Reported measurements

[lab-measured] InAs (with GaSb, GaSb's edge is higher): size of the valence band offset = 0.47 eV
[lab-measured] Ge ((100) face, Ge grown on c(8x2) GaAs at 320 C, with GaAs): size of the valence band offset = 0.6 eV
[lab-measured] ZnO (with CuGa0.2In0.8Se2, CuGa0.2In0.8Se2's edge is higher): size of the valence band offset = 2.3 eV
[lab-measured] HfO2 (ALD HfO2, with GaN, GaN's edge is higher): size of the valence band offset = 0.5 eV
[lab-measured] GaAs (GaAs layer deposited on Si, strain state unknown, with Si): size of the valence band offset = 0.05 eV
[lab-measured] GaAs (film, p-p heterojunction, with Ga0.51In0.49P): size of the valence band offset = 0.238 eV
[lab-measured] InAs ((100) face, 15 A InAs layer on GaAs(100), with GaAs): size of the valence band offset = 0.17 eV
[lab-measured] GaAs (with ZnSe, GaAs's edge is higher): size of the valence band offset = 0.98 eV
[lab-measured] GaN (film, wurtzite, GaN grown on InN, strained, with InN): size of the valence band offset = 0.59 eV
[lab-measured] GaAs ((001) face, GaAs grown on Ge(001), with Ge): size of the valence band offset = 0.17 eV
[lab-measured] GaSb (with AlSb): size of the valence band offset = 0.4 eV
[lab-measured] GaAs (difference of averaged experimental offsets, with AlAs, GaAs's edge is higher): size of the valence band offset = 0.53 eV
[lab-measured] GaN (P63mc, wurtzite, with AlN, GaN's edge is higher): size of the valence band offset = 0.5 eV
[lab-measured] In0.5Al0.5P (with GaAs, GaAs's edge is higher): size of the valence band offset = 0.62 eV
[lab-measured] CdTe (film, (-1-1-1) face, (111)B orientation, average of both growth orders, 6.5% lattice mismatch, with ZnTe, ZnTe's edge is higher): size of the valence band offset = 0.1 eV
[lab-measured] GaN (film, wurtzite, after rough correction for strain-induced piezoelectric fields, with AlN, GaN's edge is higher): size of the valence band offset = 0.7 eV
[lab-measured] ZnSe (average of several measurements, amorphous and crystalline Ge, with Ge, Ge's edge is higher): size of the valence band offset = 1.4 eV
[lab-measured] InN ((0001) face, with AlN): size of the valence band offset = 1.71 eV
[lab-measured] SiO2 (amorphous, film, (001) face, face is that of the Si substrate, with Si, Si's edge is higher): size of the valence band offset = 4.3 eV
[lab-measured] CdTe (Sn is alpha-Sn, with Sn, Sn's edge is higher): size of the valence band offset = 1 eV
[lab-measured] GaAs ((110) face, (1x1) GaAs substrate, 17 A epitaxial Ge, with Ge): size of the valence band offset = 0.56 eV
[lab-measured] InAs ((110) face, amorphous Si on InAs(110), with Si, Si's edge is higher): size of the valence band offset = 0.15 eV
[lab-measured] Y2O3 (film, with Si): size of the valence band offset = 1.6 eV
[lab-measured] TiO2 (film, anatase, amorphous interfacial layer present, with Si, Si's edge is higher): size of the valence band offset = 1 eV
[lab-measured] TiO2 (rutile, rutile against anatase, rutile edge higher, with TiO2): size of the valence band offset = 0.7 eV
[lab-measured] GaAs ((211) face, GaAs 1x1 starting surface, with Ge): size of the valence band offset = 0.53 eV
[lab-measured] CdS (with Ge, Ge's edge is higher): size of the valence band offset = 1.73 eV
[lab-measured] Ga0.51In0.49P (ordered GaInP, with GaAs, GaAs's edge is higher, 298 K): size of the valence band offset = 0.4 eV
[lab-measured] Si (with SiO2, Si's edge is higher): size of the valence band offset = 4.7 eV
[lab-measured] ZrO2 (with Si): size of the valence band offset = 2.95 eV
[lab-measured] CuGaSe2 (with ZnSe): size of the valence band offset = 0.6 eV
[lab-measured] AlN ((0001) face, with GaN): size of the valence band offset = 0.8 eV